Experiments find that DyFe10Cr2 (I4/mmm, ThMn12 type) has a unit cell of a = 8.42 Å, c = 4.73 Å.